Experimental results

composition & method & Curie-Weiss temperature [K] \\
\hline
Co(NH4)2(SO4)2(H2O)6 (K1 magnetic axis, Curie-Weiss law down to 0.5 K, along K1) & experiment & -0.005 \\
(La0.5Gd0.5)1.85Sr0.15CuO4 (T*) & experiment & -9.1 \\
Gd3(SiON3)O (approximate value) & experiment & -7 \\
CuNi0.5Mn1.5O4 (Fd-3m, spinel) & experiment & -20 \\
RbMnCl3 (cubic, high-pressure phase) & experiment & -263 \\
SrGa3Cr9O19 & experiment & -515 \\
DyBa2Cu3O7 (orthorhombic YBa2Cu3O7 type, as prepared, oxygen content 7-y) & experiment & -7 \\
TiBr2 (90 to 300 K) & experiment & -1110 \\